| composition | Debye temperature [K], experimental |
|---|---|
| Zn (Debye fit near T/theta = 0.3, calorimetric) | 250 |
| CaF2 (Fm-3m, fluorite, low-temperature limit) | 508 |
| Al (from data near half the Debye temperature, calorimetric) | 385 |
| Sn (α (grey tin)) | 220 |
| TiO2 (low-temperature limit, calorimetric) | 760 |
| Re (elastic) | 421 |
| KI (approximate high-temperature limit, calorimetric) | 163 |
| Ru (Debye fit near T/theta = 0.3, calorimetric) | 600 |
| Sm (calorimetric, 298 K) | 184 |
| O2 (solid, for T near half the Debye temperature, calorimetric) | 90 |
| Ag (Debye fit to heat capacity where Cv is about half the Dulong-Petit value, calorimetric) | 215 |
| Nb0.65Zr0.35 (polycrystal, arc-melted, annealed at 1000 C, calorimetric) | 225 |
| NaClO3 (cubic, Hill average of room-temperature constants, elastic, 298 K) | 322.3 |
| H2 (hcp, para-hydrogen, 58 K) | 116 |
| Ni75Al19Nb6 (power series expansion method, elastic) | 474 |
| Th | 163.5 |